As measured, Ba3Mg2Fe24O41 (Z-type hexaferrite) is found to have a density of 5.2 g/cm³.
ThO2 (cubic, 298 K) was studied experimentally, and its density equals 10 g/cm³.
As measured, ZnF2 is found to have a density of 4.9 g/cm³.
NbC (Fm-3m, NaCl type) was studied experimentally, and its density equals 7.8 g/cm³.
As measured, Be3Al2Si6O18 (beryl, flux-grown synthetic emerald) is found to have a density of 2.7 g/cm³.
As measured, NaAl3(PO4)2(OH)4 (brazilianite, specific gravity) is found to have a density of 3 g/cm³.
Cs2GeP4O13 (P-1, triclinic, calculated from X-ray cell, 298 K) was studied experimentally, and its density equals 3.7 g/cm³.
MoTe2 (P21/m, β, monoclinic) was studied experimentally, and its density equals 7.7 g/cm³.
KAlSi3O8 (orthoclase, natural yellow crystal) was studied experimentally, and its density equals 2.6 g/cm³.
OsAsS (P21/c, arsenopyrite type, 298 K) was studied experimentally, and its density equals 10 g/cm³.
ThSe2 (Pnma, PbCl2 type, X-ray density) was studied experimentally, and its density equals 8.5 g/cm³.
As measured, H2MoO4(H2O) (monoclinic, 288 K) is found to have a density of 3.1 g/cm³.